Values from experiment

Q: What formation enthalpy has been measured for U3O8 (298 K)?
A: -3572 kJ/mol.

Task: give the experimental result for Al2O3 (α, 298 K).
Answer: formation enthalpy -1674.4 kJ/mol

Q: What formation enthalpy has been measured for NaF (villiaumite, 298 K)?
A: -573.6 kJ/mol.

Q: What formation enthalpy has been measured for Mg2Al4Si5O18(H2O) (hydrous cordierite, 298 K)?
A: -9430 kJ/mol.

Task: give the experimental result for Fe3O4 (298 K).
Answer: formation enthalpy -1121 kJ/mol

Q: What formation enthalpy has been measured for PrH2.85?
A: -235.6 kJ/mol.

Q: What formation enthalpy has been measured for SrSO4 (298 K)?
A: -1453.1 kJ/mol.

Q: What formation enthalpy has been measured for SiC (hexagonal, 298 K)?
A: -66.9 kJ/mol.

Task: give the experimental result for CdCl2 (298 K).
Answer: formation enthalpy -391.5 kJ/mol

Q: What formation enthalpy has been measured for MgCO3 (R-3c, magnesite, 298.15 K)?
A: -1113 kJ/mol.

Task: give the experimental result for PuO2 (298 K).
Answer: formation enthalpy -1058.7 kJ/mol

Task: give the experimental result for Mg2SiO4 (Pnma, olivine, 298.15 K).
Answer: formation enthalpy -2175.7 kJ/mol

Q: What formation enthalpy has been measured for Fe3O4 (298 K)?
A: -1120 kJ/mol.

Q: What formation enthalpy has been measured for NaAlO2 (298 K)?
A: -1136 kJ/mol.

Q: What formation enthalpy has been measured for Cd(OH)2?
A: -561.5 kJ/mol.

Task: give the experimental result for Fe3O4 (magnetite, 298 K).
Answer: formation enthalpy -1117.1 kJ/mol

Task: give the experimental result for Ag2F (anti-CdCl2 type).
Answer: formation enthalpy -212 kJ/mol

Q: What formation enthalpy has been measured for MnB2 (hexagonal, 298 K)?
A: -94.1 kJ/mol.

Q: What formation enthalpy has been measured for Ba(IO3)2(H2O) (298 K)?
A: -1337 kJ/mol.

Q: What formation enthalpy has been measured for PdO?
A: -112 kJ/mol.

Task: give the experimental result for Fe2B (298 K).
Answer: formation enthalpy -71.13 kJ/mol

Q: What formation enthalpy has been measured for Zn(OH)2 (beta, 298 K)?
A: -641.91 kJ/mol.

Q: What formation enthalpy has been measured for CoAs (298.15 K)?
A: -40.6 kJ/mol.

Task: give the experimental result for Sn (grey, relative to white tin, 298 K).
Answer: formation enthalpy -2.1 kJ/mol

Q: What formation enthalpy has been measured for FeTiO3 (298 K)?
A: -1235.5 kJ/mol.

Q: What formation enthalpy has been measured for BN (P63/mmc, hexagonal (h-BN), 298 K)?
A: -250.91 kJ/mol.

Q: What formation enthalpy has been measured for BeAl2O4 (298 K)?
A: -2291.2 kJ/mol.

Q: What formation enthalpy has been measured for Mn4N (298 K)?
A: -127.61 kJ/mol.

Q: What formation enthalpy has been measured for (NH4)2SO4 (298 K)?
A: -1179 kJ/mol.

Q: What formation enthalpy has been measured for PdO (tetragonal)?
A: -119 kJ/mol.

Q: What formation enthalpy has been measured for Cs2SeO4 (298 K)?
A: -1140.4 kJ/mol.

Q: What formation enthalpy has been measured for Hg2I2 (stable yellow form)?
A: -120.7 kJ/mol.